[measured] NiPS3 (one of three inequivalent bond pairs in MS6 octahedron, for Ni-S): bond length = 2.457 Å
[measured] RuBr3 (Pmmn, longer of two Ru-Br distances, for Ru-Br): bond length = 2.52 Å
[measured] TiO2 (P42/mnm, rutile, shortest Ti-O distance, for Ti-O): bond length = 1.945 Å
[measured] Gd10I16C4 (for C-C): bond length = 1.45 Å
[measured] Bi4(SiO4)3 (eulytite, shortest of two distances, for Bi-O): bond length = 2.15 Å
[measured] K2NaGaAs2 (Ibam, for Ga-As): bond length = 2.55 Å
[measured] BiOBr (Bi-halogen distance within layer, for Bi-Br): bond length = 3.18 Å
[measured] BaNaPO4 (glaserite type, mean of the P-O bonds other than the fourth, for P-O): bond length = 1.538 Å
[measured] Pu (γ, face-centered orthorhombic, shortest of three neighbour distances, for Pu-Pu, 508 K): bond length = 3.026 Å
[measured] CsDyP2O7 (P21/c, shortest of the P-O bonds, terminal O, for P-O): bond length = 1.5 Å
[measured] La2CuO4 (Cmce, ceramic, in-plane bond, oxygen-annealed La2CuO4+delta, average one-phase refinement, for Cu-O, 298 K): bond length = 1.9039 Å
[measured] Cd (for Cd-Cd): bond length = 2.972 Å
[measured] ZrI3 (β-ZrCl3 type, for Zr-I): bond length = 2.88 Å
[measured] H2O (ice I, hydrogen-bonded O-O distance, for O-O): bond length = 2.75 Å
[measured] IrO2 (P42/mnm, rutile, metal-metal distance along c axis, undistorted rutile, for Ir-Ir, along c): bond length = 3.15 Å
[measured] C (Fd-3m, diamond, for C-C, 298 K): bond length = 1.547 Å